composition	density (experimental) [g/cm³]
Tl2Mn(SO4)2(H2O)6 (293 K)	3.7
P4S4 (α)	2.2
Cs(Be2Li)Al2Si6O18 (pezzottaite, given as specific gravity)	3.1
Al2O3 (corundum, synthetic, vanadium-doped)	4
BN (F-43m, cubic)	3.5
GaAs (zincblende)	5.3
Co (P63/mmc, hcp)	8.9
NaAl3Si3O10(OH)2 (paragonite, from specific gravity)	2.9
LaCo5P3 (Cmcm, X-ray density)	7.2
Mn3Al2(SiO4)3 (spessartine garnet)	4.2
InLa3Sn0.5S7 (hexagonal, calculated from lattice parameters)	4.8
Mg2Al2SiO5(OH)4 (amesite)	2.8
EuCl3 (hexagonal, 298 K)	4.4
YbCl2	5.3
Sb (gray (rhombohedral))	6.8
SrFe12O19 (P63/mmc, magnetoplumbite, theoretical (X-ray) density, 298 K)	5.1
Bi0.9Sm0.1FeO3 (ceramic, X-ray density, nominal composition, minor impurity phases present)	8.3
Al(SO4)(OH)(H2O)3 (P-1, riotintoite, calculated from cell and empirical formula)	2.1
SiC (α, whisker)	3.2
Li22Si5 (F-43m)	1.2
Ni (polycrystal, annealed)	8.7
Fe2(SO4)2O(H2O)8 (hohmannite, measured specific gravity)	2.3
Cu (polycrystal, oxygen-free grade C10100)	8.9
KCa4Si8O20F(H2O)8 (apophyllite, from specific gravity)	2.4
FeS2 (β)	5
NaBr (cubic, 293 K)	3.2
SiO2 (C2/c, coesite)	2.9
BaMgGe (P4/nmm, anti-PbFCl type, directly measured density)	4.5
Pb4Fe3O8Cl (hematophanite)	7.7
MgSO4(H2O)6 (C2/c, hexahydrite, monoclinic, natural mineral specimen)	1.8
Sn (white, 300 K)	7.3
Fe0.513Co0.487 (50 wt% Co permendur)	8.3